Values from experiment

composition, source, melting point [°C]
ZrO2 (cubic), experimental, 2690
"Ga6SnTe10 (rhombohedral, incongruent)", experimental, 710
BaPbTe2O6 (incongruent), experimental, 561
"MoB2 (P6/mmm, AlB2 type)", experimental, 2250
SnCl4, experimental, -33
"Bi24B2O39 (body-centred cubic, incongruent, approximate value and composition)", experimental, 632
"KBr (Fm-3m, NaCl structure)", experimental, 734
Na2SO4 (hexagonal), experimental, 884
K3PrI6, experimental, 503
Gd(NO3)3(H2O)4, experimental, 94
Li2CO3 (monoclinic), experimental, 732
"Al6Si2O13 (Pbam, mullite, incongruent, to alumina and liquid; melting behaviour disputed)", experimental, 1828
TiAl (face-centred tetragonal), experimental, 1460
"Zr3Si2 (P4/mbm, D5a, incongruent)", experimental, 2220
"TiC0.83 (Fm-3m, NaCl type)", experimental, 3100
GdTe, experimental, 1870